{"formula": "Gd2SiWO8", "source": "measured", "monoclinic angle β [°]": 92}
{"formula": "K0.465Na0.465Li0.07Nb0.93Bi0.07O3 (ceramic, perovskite, monoclinic cell)", "source": "measured", "monoclinic angle β [°]": 90}
{"formula": "Ag2In2SiS6 (monoclinic)", "source": "measured", "monoclinic angle β [°]": 109}
{"formula": "Li2Sr2Al(PO4)3 (monoclinic)", "source": "measured", "monoclinic angle β [°]": 91}